Experimental results

formula, source, heat of fusion [kJ/mol]
S, measured, 1.7